Measured properties

According to lab measurements, YP (Fm-3m, NaCl type) has a formation enthalpy of -74 kcal/mol. In the laboratory, Al2Si2O5(OH)4 (kaolinite) shows a formation enthalpy of -984 kcal/mol. In the laboratory, VOCl2 (298 K) shows a formation enthalpy of -165 kcal/mol. In the laboratory, Hg(N3)2 shows a formation enthalpy of 142 kcal/mol. According to lab measurements, WO3 has a formation enthalpy of -196 kcal/mol. According to lab measurements, FeCO3 (siderite, 298 K) has a formation enthalpy of -172 kcal/mol. According to lab measurements, W4O11 (298 K) has a formation enthalpy of -741 kcal/mol. In the laboratory, SO3 (from rhombic sulfur and gaseous elements) shows a formation enthalpy of -104 kcal/mol. In the laboratory, NaNO3 (soda niter, 298 K) shows a formation enthalpy of -112 kcal/mol. According to lab measurements, TiOCl (298 K) has a formation enthalpy of -180 kcal/mol. According to lab measurements, Al2Si2O5(OH)4 (kaolinite, 298 K) has a formation enthalpy of -964 kcal/mol. According to lab measurements, Sr2SiO4 (298 K) has a formation enthalpy of -550 kcal/mol. According to lab measurements, CuO (298 K) has a formation enthalpy of -37 kcal/mol. According to lab measurements, Sm2(SO4)3 (298 K) has a formation enthalpy of -928 kcal/mol. According to lab measurements, NH4CNO (298 K) has a formation enthalpy of -74 kcal/mol. According to lab measurements, Al(OH)3 has a formation enthalpy of -306 kcal/mol. In the laboratory, Ag2S (298 K) shows a formation enthalpy of -7.6 kcal/mol. In the laboratory, B2O3 (crystalline) shows a formation enthalpy of -304 kcal/mol. In the laboratory, BaI2(H2O)2.5 (298 K) shows a formation enthalpy of -326 kcal/mol. According to lab measurements, AgCl (cerargyrite, 298 K) has a formation enthalpy of -30 kcal/mol. In the laboratory, K2PtCl4 (298 K) shows a formation enthalpy of -255 kcal/mol. In the laboratory, PbBr2 (3rd law analysis, 298.15 K) shows a formation enthalpy of -66 kcal/mol. According to lab measurements, LaIn3 (Pm-3m, AuCu3 type, 298 K) has a formation enthalpy of -50 kcal/mol. According to lab measurements, KClO3 (298 K) has a formation enthalpy of -94 kcal/mol.